compound & method & pressure derivative of the bulk modulus \\
\hline
NaF (Fm-3m, rocksalt, adiabatic) & experiment & 5.18 \\
AlN & experiment & 4.8 \\
NaAlSiO4 (Pnma, polycrystal, calcium ferrite type, third-order Birch-Murnaghan fit, K' refined) & experiment & 4.6 \\
Nb (isothermal, Birch-Murnaghan fit to shock-derived isotherm with bulk modulus fixed at ultrasonic value, 293 K) & experiment & 3.7 \\
Fe3C (cementite, paramagnetic state, from equation-of-state fit) & experiment & 4.8 \\
Mg (298 K) & experiment & 3.9 \\
Au (Fm-3m, fcc) & experiment & 5.9 \\
GdAlO3 & experiment & 5.1 \\
MgO (Fm-3m, halite) & experiment & 3.89 \\
Co & experiment & 3.6 \\
CsCl (Pm-3m, CsCl type, adiabatic, 298 K) & experiment & 5.7 \\
Th (Birch equation fit, 298 K) & experiment & 4.2 \\
SrTiO3 (powder, tausonite, bulk modulus fixed from ultrasonics) & experiment & 5.3 \\
TeO2 (amorphous) & experiment & 6.4 \\
As2O5 & experiment & 5.3 \\
Ge38Sb8I8 (clathrate, isothermal, Murnaghan fit) & experiment & 4.5 \\
NaAlSi2O6 (jadeite) & experiment & 3.3 \\
LiF & experiment & 4.7 \\
CsCl (Pm-3m, CsCl structure, Murnaghan fit to 45 kbar) & experiment & 5.09 \\
Cr2O3 (R-3c, eskolaite, corundum type, 300 K) & experiment & 2 \\
CaO (Fm-3m, polycrystal, lime, adiabatic modulus, 98% dense, 298 K) & experiment & 5.23 \\
Al (300 K) & experiment & 4.8 \\
C70 (monoclinic (mc), 185 K) & experiment & 14 \\
Y3Al5O12 (garnet) & experiment & 4.44 \\